LiNbO3 (effective transverse coefficient r_c) by measurement -> Pockels coefficient 16 pm/V
Sr0.6Ba0.4Nb2O6 (tungsten bronze, r33, 298 K) by measurement -> Pockels coefficient 235 pm/V
NH4H2PO4 (at 633 nm, r41, unclamped) by measurement -> Pockels coefficient 26 pm/V
GaP (r41) by measurement -> Pockels coefficient -0.97 pm/V
KH2PO4 (-42m, r63, unclamped (low frequency)) by measurement -> Pockels coefficient -10.5 pm/V
NH4H2PO4 (r63, clamped, sign not determined) by measurement -> Pockels coefficient 5.5 pm/V
LiTaO3 (r22, 298 K) by measurement -> Pockels coefficient 1 pm/V
KH2PO4 (at 630 nm, r63, unclamped, 298 K) by measurement -> Pockels coefficient -10.5 pm/V
GdCa4O(BO3)3 (at 632.8 nm, r13, unclamped, 298 K) by measurement -> Pockels coefficient 0.1 pm/V
LiTaO3 (at 633 nm, r33, clamped) by measurement -> Pockels coefficient 33 pm/V
KNbO3 (at 632.8 nm, orthorhombic mm2, r13, unclamped) by measurement -> Pockels coefficient 34 pm/V
Ba2NaNb5O15 (at 633 nm, r23) by measurement -> Pockels coefficient 13 pm/V